Dy (P63/mmc, hcp (A3), in the basal plane, 298 K) was studied experimentally, and its resistivity equals 111 μΩ cm.
Zr3Al3C5 (ceramic) was studied experimentally, and its resistivity equals 145 μΩ cm.
CrB was studied experimentally, and its resistivity equals 64 μΩ cm.
As measured, W (293 K) is found to have a resistivity of 5.46 μΩ cm.
YBa2Cu3O7 (orthorhombic 123, oxygen content 7-delta, 300 K) was studied experimentally, and its resistivity equals 1600 μΩ cm.
As measured, Ag0.899Pd0.101 (nominal composition, converted from wt%) is found to have a resistivity of 5.3 μΩ cm.
Al (electrical conductivity) was studied experimentally, and its resistivity equals 2.71 μΩ cm.
Cs (solid, near melting, 300 K) was studied experimentally, and its resistivity equals 22.2 μΩ cm.